Reported measurements

As measured, Nd2O3 (film, coating on metal, extrapolated to 0 K from linear high-temperature fit) is found to have a work function of 2.3 eV.
As measured, Bi (A7) is found to have a work function of 4 eV.
Pt (Fm-3m, (100) face, fcc) was studied experimentally, and its work function equals 5.82 eV.
Ta (Im-3m, (100) face, bcc) was studied experimentally, and its work function equals 4.1 eV.
Al was studied experimentally, and its work function equals 4.28 eV.
As measured, W ((001) face) is found to have a work function of 4.7 eV.
As measured, Au (approximate value) is found to have a work function of 5.1 eV.
Ni (Richardson plot value with fitted A, 1400 to 1500 K) was studied experimentally, and its work function equals 5.02 eV.
LaB6 ((321) face, Richardson work function, 1500 to 1650 K) was studied experimentally, and its work function equals 2.3 eV.
As measured, BaB6 (thermionic) is found to have a work function of 3.5 eV.
As measured, ThO2 is found to have a work function of 2.67 eV.
As measured, Al (metal gate electrode in MOS capacitor) is found to have a work function of 4.1 eV.